{"formula": "YBa2Cu3O7 (orthorhombic 123)", "source": "experimental", "unit cell": "a = 3.825 Å"}
{"formula": "Cu2CdGeSe4 (wurtz-stannite, 300 K)", "source": "experimental", "unit cell": "a = 8.082 Å, b = 6.88 Å, c = 6.596 Å"}
{"formula": "Cu2HgI4 (α, high-temperature modification)", "source": "experimental", "unit cell": "a = 6.103 Å"}
{"formula": "SnPO3F", "source": "experimental", "unit cell": "a = 4.621 Å, b = 12.644 Å, c = 6.194 Å"}
{"formula": "Fe8.91Ni0.25S10 (pyrrhotite-5C, 100 K)", "source": "experimental", "unit cell": "a = 11.862 Å, b = 6.861 Å, c = 28.593 Å"}
{"formula": "LiNbO3 (R3c, stoichiometric, hexagonal axes)", "source": "experimental", "unit cell": "a = 5.147 Å, c = 13.856 Å"}
{"formula": "Fe0.5Cu0.5 (powder, fcc, ball-milled supersaturated solid solution, nanocrystalline)", "source": "experimental", "unit cell": "a = 3.645 Å"}
{"formula": "KTbS2 (R-3m, α-NaFeO2 type)", "source": "experimental", "unit cell": "a = 4.051 Å, c = 21.87 Å"}
{"formula": "Ga3Pb2F3(Te6F2O16) (tetragonal)", "source": "experimental", "unit cell": "a = 8.844 Å, c = 11.58 Å"}
{"formula": "K2TeS3 (orthorhombic)", "source": "experimental", "unit cell": "a = 9.06 Å, b = 13.13 Å, c = 6.04 Å"}
{"formula": "CaMgFe(PO4)2(OH)(H2O)4 (segelerite)", "source": "experimental", "unit cell": "a = 14.826 Å, b = 18.75 Å, c = 7.307 Å"}
{"formula": "Al4.72Ge1.28O9.64 (mullite type)", "source": "experimental", "unit cell": "a = 7.653 Å, b = 7.778 Å, c = 2.925 Å"}
{"formula": "RbPaF6 (orthorhombic)", "source": "experimental", "unit cell": "a = 5.86 Å, b = 11.97 Å, c = 8.04 Å"}
{"formula": "ErNiGe3 (SmNiGe3 type)", "source": "experimental", "unit cell": "a = 21.396 Å, b = 4.031 Å, c = 4.031 Å"}
{"formula": "ZrSe2 (P-3m1, CdI2 type)", "source": "experimental", "unit cell": "a = 3.774 Å"}
{"formula": "W12O34", "source": "experimental", "unit cell": "a = 17 Å, b = 3.8 Å, c = 19.4 Å"}